Measured properties

| compound | piezoelectric coefficient e14 [C/m²], measured |
|---|---|
| InP (F-43m, sphalerite) | 0.035 |
| KH2PO4 (tetragonal) | 0.017 |
| GaP (F-43m, zincblende, magnitude only) | 0.1 |
| GaSb | -0.13 |